Experimental results

formula	electron mass (experimental) [m_e]
GaSb (density-of-states, from absorption edge shift in degenerate n-type samples)	0.052
HgTe (1.2e+18 carriers per cm³, at Fermi level, degenerate n-type, 300 K)	0.041
SiC (P63mc, 4H, in the basal plane, 298 K)	0.42
TiO2 (I41/amd, anatase, smallest effective mass, slightly oxygen-deficient)	1
PbSe (Fm-3m, rock-salt, transverse)	0.037
Si (longitudinal, 300 K)	0.92
SiC (P63mc, 6H, density-of-states, one valley)	0.71
ZnS (F-43m, zincblende)	0.38
InAs (band edge, from Kane-theory analysis of absorption edge, 298 K)	0.024
SiC (P63mc, 6H, density-of-states, all 6 valleys combined)	2.3
Si (cyclotron mass, valleys with long axis at 90 degrees, along [100])	0.43
(Cd0.7Zn0.26Mn0.04)3As2 (3e+18 carriers per cm³, cyclotron mass at Fermi level, zero-field value, degenerate n-type)	0.04